UNi2Si2
Band gap: 0 eV

La3Ni2B2N3
Band gap: 0 eV